| compound | unit cell, measured |
|---|---|
| Ag2HgI4 (α (high-temperature, disordered sphalerite-like)) | a = 6.383 Å |
| Gd2Ge2Se7 (hexagonal) | a = 6.79 Å, c = 12.61 Å |